Values from experiment

## SiC (P63mc, at 589 nm, 4H, along c, 300 K)
Measured results
refractive index: 2.712

## CaSiO3 (at 589 nm, wollastonite, single value listed for anisotropic crystal)
Measured results
refractive index: 1.63

## CaHAsO4(H2O)2 (at 589 nm, pharmacolite, synthetic, greatest principal value)
Measured results
refractive index: 1.5937

## KMnO4 (at 671 nm, greatest principal value)
Measured results
refractive index: 1.85

## CaF2 (high-frequency electronic limit, n infinity)
Measured results
refractive index: 1.4278

## (CaO)4(Al2O3)3(H2O)3 (at 589 nm, orthorhombic, mean index)
Measured results
refractive index: 1.627

## MgAl2O4 (at 500 nm, spinel)
Measured results
refractive index: 1.73

## PbMoO4 (I41/a, scheelite, 298 K)
Measured results
refractive index: 2.26

## AgFe3(SO4)2(OH)6 (R3m, at 589 nm, argentojarosite, along c)
Measured results
refractive index: 1.785

## InP (F-43m, zincblende, near the band gap energy, 298 K)
Measured results
refractive index: 3.4

## Ca3Cr2(SiO4)3 (at 589 nm, uvarovite)
Measured results
refractive index: 1.863

## BeO (at 589 nm, hexagonal)
Measured results
refractive index: 1.72

## SnO2 (P42/mnm, at 589 nm, cassiterite, average over natural samples, in the basal plane)
Measured results
refractive index: 2

## TiO2 (P42/mnm, at 450 nm, rutile, along c)
Measured results
refractive index: 3.174

## NaCl (Fm-3m, at 1000 nm, rock salt)
Measured results
refractive index: 1.532

## Fe2(SO4)3(H2O)6 (at 589 nm, lausenite, artificial crystals, middle principal value)
Measured results
refractive index: 1.635

## SiO2 (at 589 nm, dodecasil 3C, mean index, guest-free microporous framework)
Measured results
refractive index: 1.393

## Nb2O5 (film, plasma-grown oxide on Nb)
Measured results
refractive index: 2.3

## LiNbO3 (at 633 nm, Li2O out-diffused waveguide sample, along c)
Measured results
refractive index: 2.214

## Cr2O3 (at 589 nm, hexagonal, along c)
Measured results
refractive index: 2.47

## Zn2(AsO4)(OH) (at 589 nm, adamite, middle principal value)
Measured results
refractive index: 1.728

## SiO2 (powder, mean index, crystalline silica filler, specific gravity 2.65)
Measured results
refractive index: 1.55

## KAlSi3O8 (at 589 nm, adularia, middle principal value)
Measured results
refractive index: 1.524

## CaTiO3 (at 589 nm, perovskite, orthorhombic, mean of the principal indices)
Measured results
refractive index: 2.3

## H2NaZn3(AsO4)3 (at 589 nm, middle principal value)
Measured results
refractive index: 1.753

## ZnS (P63mc, at 1000 nm, wurtzite, in the basal plane)
Measured results
refractive index: 2.303

## CaCO3 (R-3c, at 768 nm, calcite, K alpha line, along c)
Measured results
refractive index: 1.4827

## (CaO)3(Al2O3)(CaCO3)(H2O)11 (at 589 nm, in the basal plane)
Measured results
refractive index: 1.554

## HgCl (at 589 nm, calomel, tetragonal, along c)
Measured results
refractive index: 2.656

## MoO3 (at 589 nm, parallel to c, greatest principal value)
Measured results
refractive index: 2.54

## SiC (at 589 nm, cubic, high purity, defect free, 300 K)
Measured results
refractive index: 2.6525

## CaAl2O4(H2O)7 (at 589 nm, in the basal plane)
Measured results
refractive index: 1.48